[experimental] TlCl (at 10000 nm): refractive index = 2.193
[experimental] Cu (film, at 460 nm): refractive index = 0.98
[experimental] Cu(UO2)2(AsO4)2(H2O)8 (at 589 nm, metazeunerite, in the basal plane): refractive index = 1.65
[experimental] MgF2 (at 1000 nm, in the basal plane): refractive index = 1.373
[experimental] Y2O3 (film, at 630 nm, electron-beam evaporated, 240 C bake): refractive index = 1.72
[experimental] Ge2Sb2Te5 (amorphous, film, at 650 nm): refractive index = 4.1
[experimental] NaAl3(PO4)2(OH)4 (at 589 nm, brazilianite, monoclinic, middle principal value): refractive index = 1.609
[experimental] LiInS2 (at 425 nm, along a): refractive index = 2.4126
[experimental] Ca3Si6O15(H2O)8 (at 589 nm, nekoite, mean index): refractive index = 1.535
[experimental] Al(OH)3 (powder, at 589 nm, single value for birefringent pigment powder): refractive index = 1.57
[experimental] KAlSi3O8 (at 589 nm, amazonite (triclinic), least principal value): refractive index = 1.522
[experimental] LiYF4 (at 589.3 nm, in the basal plane): refractive index = 1.454